Experimental results

SrTiO3 (ceramic, microwave frequency) by measurement -> static permittivity 270
Bi2TeO6 (ceramic, microwave frequency, sintered in oxygen) by measurement -> static permittivity 56
TiO2 (film, evaporated thin film) by measurement -> static permittivity 100
ZnS by measurement -> static permittivity 8.4